Reported measurements

When Ge0.375Pb0.625Te (β, to orthorhombic γ phase) is measured, the transition pressure is 4.3 GPa. Researchers measured Nd (fcc, second transition) and found that its transition pressure is 18 GPa. When Na0.95Ba0.05Nb0.95Ti0.05O3 (Pmc21, orthorhombic ferroelectric Pmc21, to paraelectric orthorhombic Pbnm, approximate, 298 K) is measured, the transition pressure is 5 GPa. Researchers measured NaClO3 (II, to III, 373 K) and found that its transition pressure is 3.09 GPa. Researchers measured MnF2 (P42/mnm, rutile type, to CaF2 type) and found that its transition pressure is 4 GPa. When CaO (Fm-3m, B1, to B2 structure) is measured, the transition pressure is 61 GPa. When Fe (Im-3m, bcc, to hcp epsilon phase) is measured, the transition pressure is 14 GPa. Researchers measured K (to fcc, 300 K) and found that its transition pressure is 11 GPa. Researchers measured KBr (FCC, first shock transition threshold) and found that its transition pressure is 2.4 GPa. When KCN (II, to III, 323 K) is measured, the transition pressure is 2.025 GPa. When CdSe (Fm-3m, powder, NaCl, to Cmcm structure) is measured, the transition pressure is 27 GPa. Researchers measured Ca (Fm-3m, fcc, to bcc, 298 K) and found that its transition pressure is 19.5 GPa. When NH4NO3 (II, to phase IV, 380 K) is measured, the transition pressure is 0.3923 GPa. When Li4Ti5O12 (spinel, to amorphous, irreversible, on loading) is measured, the transition pressure is 27 GPa. Researchers measured Pr (oI16, to oC4-U type, 298 K) and found that its transition pressure is 20.5 GPa. Researchers measured LiInCr4O8 (approximate; ambient phase to high-pressure phase, alcohol-mixture pressure medium) and found that its transition pressure is 19 GPa. When NH4Cl (solid, 471 K) is measured, the transition pressure is 0.02 GPa. Researchers measured SnO2 (P42/mnm, rutile, to CaF2 type, coordination 6 to 8) and found that its transition pressure is 20 GPa. Researchers measured Ho (P63/mmc, hP4-La type, to cF4-Cu type, 298 K) and found that its transition pressure is 54 GPa. Researchers measured Cs (III, to Cs IV, increasing pressure, 298 K) and found that its transition pressure is 4.3 GPa. When SiC (F-43m, zinc-blende (B3), to rocksalt (B1), on compression, kinetically hindered, 298 K) is measured, the transition pressure is 100 GPa. When TbPO4 (I41/amd, zircon, approximate; to an unidentified lower-symmetry structure, first-order, on compression) is measured, the transition pressure is 9.5 GPa. When Fe (Im-3m, α (bcc), to hcp ε, forward transition under shock loading) is measured, the transition pressure is 12.8 GPa. Researchers measured Ga (oC104, to hR6, 298 K) and found that its transition pressure is 10.5 GPa. When MgSiO3 (perovskite, to post-perovskite, MgO pressure standard, 2500 K) is measured, the transition pressure is 120 GPa. When Bi2MoO6 (first pressure-induced transition, approximate) is measured, the transition pressure is 2.8 GPa. Researchers measured KNO3 (between modifications III and IV, 370 K) and found that its transition pressure is 0.4903 GPa. Researchers measured Gd (hP2 (Mg type), to hR3 (Sm type), 298 K) and found that its transition pressure is 1.5 GPa. When RuO2 (P42/mnm, rutile, to orthorhombic CaCl2-type structure, second-order ferroelastic) is measured, the transition pressure is 11.8 GPa. When LaSb (Fm-3m, NaCl type, to tP2-MnHg type, 298 K) is measured, the transition pressure is 11 GPa. When In2O3 (Pbcn, Rh2O3-II type, to alpha-Gd2S3 type) is measured, the transition pressure is 40 GPa. Researchers measured C (polycrystal, graphite, to diamond, probably hexagonal; onset under shock compression, highly oriented pyrolytic graphite, along c) and found that its transition pressure is 21 GPa.